Experimental results

As measured, ZnSb is found to have a thermal conductivity of 0.02 W/(cm K).

As measured, Bi (along c, 373.2 K) is found to have a thermal conductivity of 0.0481 W/(cm K).

CaTiO3 (335.2 K) was studied experimentally, and its thermal conductivity equals 0.0439 W/(cm K).

As measured, MnSi (polycrystal, 573 K) is found to have a thermal conductivity of 0.1 W/(cm K).

As measured, Al2O3 (ruby, ruby, about 0.05 wt% Cr2O3, 300 K) is found to have a thermal conductivity of 0.42 W/(cm K).

InSb (F-43m, zincblende, 298 K) was studied experimentally, and its thermal conductivity equals 0.18 W/(cm K).

As measured, W (99.99+% pure, 800 K) is found to have a thermal conductivity of 1.28 W/(cm K).

C (graphite, along c, 2000 K) was studied experimentally, and its thermal conductivity equals 0.01 W/(cm K).

As measured, Al2O3 (ceramic, 99.5% Al2O3) is found to have a thermal conductivity of 0.4 W/(cm K).

As measured, SiC (ceramic, hot pressed with aluminum densification aid, 1273 K) is found to have a thermal conductivity of 0.36 W/(cm K).

As measured, Y3Al5O12 (294 K) is found to have a thermal conductivity of 0.131 W/(cm K).

Au0.687Ag0.313 (80 wt% Au, 20 wt% Ag contact alloy, average value, 293 K) was studied experimentally, and its thermal conductivity equals 0.67 W/(cm K).

As measured, GaAs (300 K) is found to have a thermal conductivity of 0.46 W/(cm K).

As measured, Mg (high-purity specimen, 100 K) is found to have a thermal conductivity of 1.69 W/(cm K).

Cu (electrolytic, 99.95% Cu, 293 K) was studied experimentally, and its thermal conductivity equals 3.9 W/(cm K).

As measured, ThO2 (ceramic, hot pressed, bulk density 9.58 g/cm3, platinum alloy glaze, 306 K) is found to have a thermal conductivity of 0.141 W/(cm K).